Experimental results

compound, source, static permittivity
AgGaS2 (along c), measured, 8.21
"H2O (ordinary hexagonal ice, 273 K)", measured, 100
"C (Fd-3m, diamond, approximate)", measured, 5.5
"ZnO (from infrared, 298 K)", measured, 8.15
"KH2PO4 (high frequency, clamped, in the basal plane)", measured, 44
"I2 (at 50 kHz to 50 MHz, along a)", measured, 6
"CePO4 (ceramic, microwave frequency)", measured, 11.6
"K0.5Na0.5NbO3 (ceramic, at 1 kHz, 98% dense)", measured, 580